Measured properties

According to lab measurements, Mo2C (ceramic) has a microindentation hardness of 19 GPa. In the laboratory, ZrN (cubic, 298 K) shows a microindentation hardness of 15 GPa. According to lab measurements, NbN (film, indentation hardness HIT, coating with 4.5 GPa compressive residual stress) has a microindentation hardness of 30 GPa. In the laboratory, SiO2 ((1011) face, quartz, load 0.49 N) shows a microindentation hardness of 11.082 GPa.